Experimental results

As measured, ThO2 (ceramic, 1.7% porosity, 98% purity, sintered at 1850 C, 1273 K) is found to have a shear modulus of 67 GPa.
Pt0.798Ir0.202 (298 K) was studied experimentally, and its shear modulus equals 86 GPa.